[measured] Ti (P63/mmc, hcp, 298 to 773 K): linear thermal expansion coefficient = 10.5 10⁻⁶/K
[measured] AlP (F-43m, zincblende, approximate, 300 K): linear thermal expansion coefficient = 5 10⁻⁶/K
[measured] Al2O3 (ceramic, commercial 99.7% alumina): linear thermal expansion coefficient = 7.8 10⁻⁶/K
[measured] ZnO (P63mc, wurtzite, along c): linear thermal expansion coefficient = 2.1 10⁻⁶/K
[measured] Al6Si2O13 (ceramic, mullite, along a, 1073 to 1573 K): linear thermal expansion coefficient = 5.4 10⁻⁶/K
[measured] (ZrO2)0.86(MgO)0.14 (polycrystal, cubic, 298 to 1773 K): linear thermal expansion coefficient = 11.2 10⁻⁶/K
[measured] CrSi2 (bulk sample, 300 K): linear thermal expansion coefficient = 10.7 10⁻⁶/K
[measured] Pb (Fm-3m, fcc, mean coefficient, 23 to 293 K): linear thermal expansion coefficient = 25.1 10⁻⁶/K
[measured] In (I4/mmm, body-centered tetragonal, in the basal plane): linear thermal expansion coefficient = 50 10⁻⁶/K
[measured] EuS (300 to 800 K): linear thermal expansion coefficient = 14.2 10⁻⁶/K
[measured] TiSi (orthorhombic): linear thermal expansion coefficient = 8.82 10⁻⁶/K
[measured] SiO2 (P42/mnm, stishovite, measured up to 400 C, along a): linear thermal expansion coefficient = 7.5 10⁻⁶/K